Experimental results

CaTm2Se4 (rhombohedral) by measurement -> density 5.99 g/cm³
Cl2 (orthorhombic, 0 K) by measurement -> density 2.2 g/cm³
Ho (P63/mmc, hcp, 298 K) by measurement -> density 8.76 g/cm³
Se (293 K) by measurement -> density 4.78 g/cm³